Values from experiment

[lab-measured] Pb0.95Sr0.05Mn0.5Ta0.5O3 (ceramic, perovskite, at 200 kHz): ferroelectric Curie temperature = 313 K
[lab-measured] Zn0.9Li0.1O (film, nominal composition): ferroelectric Curie temperature = 334 K
[lab-measured] CuO: ferroelectric Curie temperature = 230 K
[lab-measured] Co3B7O13I: ferroelectric Curie temperature = 196 K
[lab-measured] SrBi2(Nb0.6667Ta0.3333)2O9 (lambda-transition maximum): ferroelectric Curie temperature = 625 K
[lab-measured] BiFeO3 (perovskite, approximate): ferroelectric Curie temperature = 1110 K
[lab-measured] SnTe: ferroelectric Curie temperature = 98 K
[lab-measured] PbFe0.5Mn0.25W0.25O3 (perovskite): ferroelectric Curie temperature = 263 K
[lab-measured] Li2Ge7O15: ferroelectric Curie temperature = 284 K
[lab-measured] YMnO3 (film, hexagonal, compressively strained film on Al2O3, oxygen-deficient): ferroelectric Curie temperature = 970 K
[lab-measured] Pb3LiNbWO9 (ceramic): ferroelectric Curie temperature = 233 K
[lab-measured] SrTiO3 (18O-enriched, approximate): ferroelectric Curie temperature = 25 K
[lab-measured] BaCaKNb5O15 (tungsten bronze): ferroelectric Curie temperature = 539 K
[lab-measured] GeTe (rhombohedral to cubic NaCl transition, approximate): ferroelectric Curie temperature = 670 K
[lab-measured] LiTaO3 (R3c): ferroelectric Curie temperature = 891 K
[lab-measured] BaTiO3: ferroelectric Curie temperature = 410 K
[lab-measured] PbSc0.29Nb0.29Ti0.42O3 (perovskite, morphotropic phase boundary composition): ferroelectric Curie temperature = 533 K
[lab-measured] TlGaSe2 (doped with 0.1% Fe): ferroelectric Curie temperature = 108 K
[lab-measured] Ba2KNb4.25Ta0.75O15 (tungsten bronze): ferroelectric Curie temperature = 463 K
[lab-measured] LiVCuO4 (spin-spiral induced ferroelectricity): ferroelectric Curie temperature = 2.4 K
[lab-measured] PbTiO3 (ceramic, tetragonal): ferroelectric Curie temperature = 763 K
[lab-measured] Ba6Ti2Nb8O30: ferroelectric Curie temperature = 521 K
[lab-measured] Ba0.98Sm0.01333TiO3 (ceramic): ferroelectric Curie temperature = 373 K
[lab-measured] K2Zn2(SO4)3 (langbeinite type): ferroelectric Curie temperature = 136 K